MgI2(H2O)8 | measured | density 2.098 g/cm³
EuSe (Fm-3m, rock salt) | measured | density 6.44 g/cm³
SiO2 (amorphous, film, CVD from SiCl2H2 + N2O at 900 °C, contains some Cl) | measured | density 2.2 g/cm³
HgSe (F-43m, zincblende) | measured | density 8.24 g/cm³
Pd (288 to 293 K) | measured | density 11.9 g/cm³
MgSiO3 (corundum- or ilmenite-type, high-pressure polymorph synthesised near 500 kbar) | measured | density 3.81 g/cm³
HfC (cubic, 293 K) | measured | density 12.3 g/cm³
FeAl2O4 (Fd-3m, spinel, 298 K) | measured | density 4.28 g/cm³
Na3As (P63/mmc, Na3As type) | measured | density 2.36 g/cm³
MoB4 (hexagonal, theoretical density) | measured | density 6.18 g/cm³
NaO2 (Pa-3, pyrite type (I), 298 K) | measured | density 2.21 g/cm³
BaZrO3 (cubic, theoretical density) | measured | density 6.26 g/cm³